Values from experiment

compound & method & electron mobility [cm²/(V s)] \\
\hline
GaSb & experiment & 3000 \\